NaIn5S8 is a semiconductor with a band gap of about 2.4 eV.

Mn0.5Cd0.5S is characterized by a band gap of about 2.24 eV.

What is the band gap of TlV6S8? It has none, as it is a metal.

Mg2SnS4 is a semiconductor. Its band gap is 2.05 eV.